formula, source, unit cell
"TlEuS2 (R-3m, alpha-NaFeO2 type)", experimental, "a = 4.12 Å, c = 22.34 Å"
"Ca0.92Na0.08Al1.92Si2.08O8 (anorthite, natural lunar plagioclase, An92.1 Ab7.5 Or0.4, triclinic)", experimental, "a = 8.18 Å, b = 12.87 Å, c = 14.18 Å"
"HgSe (F-43m, zincblende)", experimental, a = 6.08 Å
Er3Ge1.382S7 (hexagonal), experimental, "a = 9.636 Å, c = 5.846 Å"